{"formula": "Ge (acceptor, unstressed, for Ga)", "source": "experimental", "defect level above the valence band [meV]": 11}
{"formula": "ZnO (film, acceptor, activation energy, compensation ratio 0.8, for N)", "source": "experimental", "defect level above the valence band [meV]": 100}
{"formula": "GaN (acceptor, approximate electrical activation energy, doped p-type, for Ca)", "source": "experimental", "defect level above the valence band [meV]": 170}
{"formula": "ZnSe (acceptor, 1s ground state binding energy, for Na)", "source": "experimental", "defect level above the valence band [meV]": 102}
{"formula": "GaP (isoelectronic donor (hole trap) on P site, hole ionization energy, for Bi)", "source": "experimental", "defect level above the valence band [meV]": 40}
{"formula": "GaAs (film, acceptor, for Be)", "source": "experimental", "defect level above the valence band [meV]": 29}
{"formula": "SiC (acceptor, cubic site, for Al)", "source": "experimental", "defect level above the valence band [meV]": 201}